Experimental results

V3Ga (argon-quenched from 1250 °C) by measurement -> superconducting temperature 13.8 K
AgMo6S8 (film, Chevrel, sputtered and annealed, nominal composition) by measurement -> superconducting temperature 8.8 K
Ti (mean of three selected measurements) by measurement -> superconducting temperature 0.36 K
Sn (isotopically enriched, average mass 123.6) by measurement -> superconducting temperature 3.654 K
Mo6S8Yb (R-3, Mo6PbS8 type) by measurement -> superconducting temperature 9.2 K
La1.85Sr0.15CuO4 by measurement -> superconducting temperature 36.5 K
TmBa2Cu3O6.6 (approximate oxygen content) by measurement -> superconducting temperature 58 K
Tl2Ba2Ca4Cu5O14 (approximate, ideal formula) by measurement -> superconducting temperature 105 K
MoN0.65 (film, hexagonal, onset, on MgO) by measurement -> superconducting temperature 6.3 K
Sn by measurement -> superconducting temperature 3.722 K
Bi2Sr2Ca2Cu3O10 (Bi2223) by measurement -> superconducting temperature 110 K
Bi2Sr2CaCu2O8 (Bi2212, optimally doped) by measurement -> superconducting temperature 90 K
Ta3Sn (Pm-3n, Cr3Si type, long-range order degree 0.68 (maximum)) by measurement -> superconducting temperature 8.35 K
Mo64Re16P10B10 (amorphous, metallic glass) by measurement -> superconducting temperature 8.7 K
Tl0.5Pb0.5Sr2CaCu2O7 (Tl1212) by measurement -> superconducting temperature 80 K
Mo0.025Ti0.975 by measurement -> superconducting temperature 1.8 K
Nb3Al0.95Be0.05 (highest reported) by measurement -> superconducting temperature 19.6 K
Bi2.2Sr1.8Ca1.05Cu2.0855Li0.0645O8 by measurement -> superconducting temperature 92 K
NdO0.89F0.11FeAs (1111) by measurement -> superconducting temperature 52 K
NdO0.85FeAs by measurement -> superconducting temperature 45.5 K
Ti0.9853Fe0.0147 (α^m (martensitic, hexagonal), broad transition, quenched from 950 C, phase assumed, small superconducting fraction) by measurement -> superconducting temperature 2.6 K
YBa2Cu2.9Fe0.1O6.99 (polycrystal) by measurement -> superconducting temperature 74 K
Na2RbC60 (sc) by measurement -> superconducting temperature 3.5 K
Ba8Si46 (Pm-3n, type I clathrate, nominal composition, high-pressure synthesised) by measurement -> superconducting temperature 8 K